Values from experiment

formula	hyperfine field (experimental) [T]
Fe3O4 (magnetite, tetrahedral A site, bulk, for Fe)	49
Pr2Fe17 (R-3m, Th2Zn17 type, weighted average over Fe sites, for Fe, 85 K)	28.6
CeCo4B (2c site, for Co, 4.2 K)	0.25
Pr2Fe14B (4e site, for Fe, 298 K)	28
Gd2Fe14B (4g site, for Gd, 120 K)	27.97
Gd0.6Nd0.4Fe4B4 (Gd site, below magnetic ordering temperature; rare-earth content actually 1+epsilon, for Gd)	24.8
MnF2 (total internal field at 19F nucleus, extrapolated to zero applied field, for F, 65.56 K)	1.428
SrFe12O19 (powder, M-type hexagonal ferrite, 4f1 tetrahedral site, for Fe, 298 K)	48.89
BaFe12O19 (powder, hexaferrite, 12k site, for Fe, 300 K)	41.4
K2Sr(FeO4)2 (unresolved sextet, for Fe, 2 K)	8.7
CeCo12B6 (Co in domain-wall centre, for Co, 4.2 K)	1.94
CuFeO2 (for Fe, 4.2 K)	51.5
UO2 (for U, 4.2 K)	270
FeNi (taenite, for Fe, 298 K)	28.9
Lu3Fe5O12 (garnet, tetrahedral A site, for Fe)	47.6
Gd2Fe14B (16k2 site, for Fe, 298 K)	30.4